Experimental results

In the laboratory, Nb2O5 (evaluated from enthalpy data, ±30 K, sample possibly impure) shows a melting point of 1780 K.
According to lab measurements, Ca (bcc) has a melting point of 1120 K.
According to lab measurements, LiAlCl4 has a melting point of 421 K.
In the laboratory, CuFeSe2 shows a melting point of 850 K.